SrO (298 K) | measured | heat capacity 45.03 J/(mol K)
S (α rhombic, 298 K) | measured | heat capacity 22.64 J/(mol K)
Pt (300 K) | measured | heat capacity 25.4 J/(mol K)
Pt (average value) | measured | heat capacity 25.4 J/(mol K)
Tb (300 K) | measured | heat capacity 28.3 J/(mol K)
SiC (ceramic, 300 K) | measured | heat capacity 29.6 J/(mol K)
C (graphite, 298 K) | measured | heat capacity 8.517 J/(mol K)
CuI (298.15 K) | measured | heat capacity 54.06 J/(mol K)
NaI | measured | heat capacity 52.5 J/(mol K)
Si (mean over 0-100 C, 273 to 373 K) | measured | heat capacity 19.1 J/(mol K)
Pb (average value) | measured | heat capacity 26.9 J/(mol K)
HgI2 (298 K) | measured | heat capacity 77.4 J/(mol K)
FeCO3 (298.15 K) | measured | heat capacity 82.08 J/(mol K)
ZnSnAs2 | measured | heat capacity 96.4 J/(mol K)
Ga (α, orthorhombic, 298 K) | measured | heat capacity 25.9 J/(mol K)
HgS (298 K) | measured | heat capacity 44.2 J/(mol K)
Na6Si2O7 (298 K) | measured | heat capacity 306.2 J/(mol K)
Cd (hcp) | measured | heat capacity 25.93 J/(mol K)
Ni (273 K) | measured | heat capacity 27.5 J/(mol K)
V2O5 (Pmmn, 298 K) | measured | heat capacity 127.3 J/(mol K)
ZnF2 (α, 298.15 K) | measured | heat capacity 65.6 J/(mol K)
SiO2 (amorphous, fused silica, rounded building-design value) | measured | heat capacity 45 J/(mol K)
Mo (bcc, 293 K) | measured | heat capacity 24.1 J/(mol K)
Ta2O5 (compressed pellets, 294.2 K) | measured | heat capacity 134.3 J/(mol K)
Cd (Regnault 1840s value) | measured | heat capacity 26.66 J/(mol K)
Fe2SiO4 (fayalite, 298 K) | measured | heat capacity 132.8 J/(mol K)
Al (Fm-3m, fcc) | measured | heat capacity 24.26 J/(mol K)
Pt (fcc, 273 to 373 K) | measured | heat capacity 26.1 J/(mol K)
K (298 K) | measured | heat capacity 29.23 J/(mol K)
Au (300 K) | measured | heat capacity 24.6 J/(mol K)
VO2 (A (low-temperature), 298 K) | measured | heat capacity 62.59 J/(mol K)
Tl | measured | heat capacity 28.69 J/(mol K)